Experimental results

## SiO2 (P41212, α-cristobalite, isotropic aggregate average from single-crystal elastic constants, 298 K)
Lab-measured results
Young's modulus: 65.17 GPa

## Al2O3 (average value)
Lab-measured results
Young's modulus: 361 GPa

## SiO2 (amorphous, bulk)
Lab-measured results
Young's modulus: 70 GPa

## Cu (whisker, along fibre axis)
Lab-measured results
Young's modulus: 123.56 GPa

## W0.74Re0.26 (296 K)
Lab-measured results
Young's modulus: 430 GPa

## Ti0.61Nb0.39 (polycrystal, β, annealed 800 C, water quenched)
Lab-measured results
Young's modulus: 78 GPa

## Mo2B5
Lab-measured results
Young's modulus: 670 GPa

## Sb (293 K)
Lab-measured results
Young's modulus: 78 GPa

## C (diamond, 5% porosity)
Lab-measured results
Young's modulus: 1035 GPa

## Zr
Lab-measured results
Young's modulus: 99 GPa

## Mg
Lab-measured results
Young's modulus: 44.4 GPa

## SiC (α, particles)
Lab-measured results
Young's modulus: 440 GPa

## Eu3Fe5O12 (garnet, Hill average of single-crystal stiffnesses, 298 K)
Lab-measured results
Young's modulus: 192.6 GPa

## TiN (film, cubic, epitaxial (001) film on MgO, derived from measured stiffnesses, along [111])
Lab-measured results
Young's modulus: 418 GPa

## Zr0.5Nb0.5C (before irradiation)
Lab-measured results
Young's modulus: 451 GPa

## Al2O3
Lab-measured results
Young's modulus: 450 GPa

## U (orthorhombic, 298 K)
Lab-measured results
Young's modulus: 208 GPa

## Ag (commercially pure, 298 K)
Lab-measured results
Young's modulus: 74 GPa

## W
Lab-measured results
Young's modulus: 420 GPa

## Pt (film, sputter deposited)
Lab-measured results
Young's modulus: 170 GPa

## Fe80P20 (amorphous)
Lab-measured results
Young's modulus: 130 GPa

## NaCl (rock salt)
Lab-measured results
Young's modulus: 35 GPa

## Fe (ingot iron, typical value, 298 K)
Lab-measured results
Young's modulus: 205 GPa

## MoB (α, 298 K)
Lab-measured results
Young's modulus: 345 GPa

## Si (Fd-3m, diamond, along [110])
Lab-measured results
Young's modulus: 169 GPa

## KCl (Fm-3m, polycrystal, NaCl structure, Voigt-Reuss-Hill average of single-crystal constants, 298 K)
Lab-measured results
Young's modulus: 24.25 GPa

## B4C (300 K)
Lab-measured results
Young's modulus: 434 GPa

## Si3N4 (ceramic, hot-pressed, 298 K)
Lab-measured results
Young's modulus: 303 GPa

## Al2O3 (ceramic, α, indicative value)
Lab-measured results
Young's modulus: 380 GPa

## ZrO2 (ceramic, tetragonal (Y-TZP), yttria-stabilised)
Lab-measured results
Young's modulus: 200 GPa

## Al65Ti25V10 (P4/mmm, polycrystal, L1_0, approximate value)
Lab-measured results
Young's modulus: 180 GPa

## ZrH1.85 (polycrystal, 673 K)
Lab-measured results
Young's modulus: 52.9 GPa